The band gap is 0 eV for tantalum monoboride, 0 eV for B6Th, 0 eV for yttrium tetraboride and 2.0 eV for boron phosphide.